Reported measurements

According to lab measurements, LiIO3 (at 633 nm, in the basal plane) has a refractive index of 1.88.